Laboratory data

composition, source, hole mass [m_e]
"InSb (along [111], heavy holes, 20 K)", lab-measured, 0.44
"GaP (F-43m, sphalerite)", lab-measured, 0.67
AlSb (density-of-states), lab-measured, 0.38
"Si (approximate, light holes)", lab-measured, 0.16
"GaAs (F-43m, zincblende, 298 K)", lab-measured, 0.54
"In0.53Ga0.47As (F-43m, zinc blende, along [110], heavy holes)", lab-measured, 0.56
"ZnTe (F-43m, zincblende, heavy holes)", lab-measured, 0.42
"InP (heavy holes, 300 K)", lab-measured, 0.45
"GaSb (p-type, cyclotron mass, B along [100], heavy holes)", lab-measured, 0.29
"Cu2S (α, orthorhombic)", lab-measured, 1.8
"PbS (conductivity mass, band edge, from mt and ml, 4 K)", lab-measured, 0.083
"PbTe (L valleys, transverse, 298 K)", lab-measured, 0.02
InAs (averaged value), lab-measured, 0.4
GaAs (light holes), lab-measured, 0.09
"PbTe (conductivity mass, band edge, from mt and ml, 4 K)", lab-measured, 0.032
CdTlSe2 (α (trigonal)), lab-measured, 0.65
"InAs (F-43m, zincblende, density-of-states, heavy holes)", lab-measured, 0.36
GaAs (heavy holes), lab-measured, 0.475
GaP (light holes), lab-measured, 0.15
Ge (density-of-states), lab-measured, 0.39
CdS (weighted average), lab-measured, 0.8
"InAs (band curvature mass, light holes, 298 K)", lab-measured, 0.025
"Cu2S (chalcocite, approximate)", lab-measured, 1.5
Sn (α), lab-measured, 0.195